Measured properties

Measurements on CaSe (Fm-3m, NaCl type, to CsCl type) yield a transition pressure of 38 GPa.
By experiment, one obtains for SnO2 (P42/mnm, rutile, to CaCl2-type structure, bulk) a transition pressure of 12 GPa.
By experiment, one obtains for Mg2SiO4 (α (olivine), to β (modified spinel), 1873 K) a transition pressure of 16 GPa.
By experiment, one obtains for Bi (second of three listed transitions, pressure calibration point) a transition pressure of 2.7 GPa.
Measurements on CaCO3 (calcite-III, to a distorted modification of calcite-III, approximate, on compression with hysteresis) yield a transition pressure of 25 GPa.
By experiment, one obtains for Si (P6/mmm, simple hexagonal (Si-V), to orthorhombic Cmca (Si-VI)) a transition pressure of 38 GPa.
Measurements on H2O (ice VI, to ice VIII, 240 K) yield a transition pressure of 1.9 GPa.
Measurements on InTaO4 (P2/c, wolframite, onset, to high-pressure phase, on compression) yield a transition pressure of 13 GPa.
By experiment, one obtains for ScH3 (hcp, to fcc) a transition pressure of 30 GPa.
By experiment, one obtains for Sn (bct, to bcc structure) a transition pressure of 35 GPa.
By experiment, one obtains for RbZr2(PO4)3 (R-3c, to R3 structure, 298 K) a transition pressure of 2.2 GPa.
By experiment, one obtains for CdS (P63mc, wurtzite, to rocksalt, under uniaxial shock compression along c, along c) a transition pressure of 3.2 GPa.
By experiment, one obtains for Bi (to Bi-II, 300 K) a transition pressure of 2.5 GPa.
By experiment, one obtains for MnO (Fm-3m, rocksalt (B1), under shock loading, to high-pressure phase of undetermined structure) a transition pressure of 90 GPa.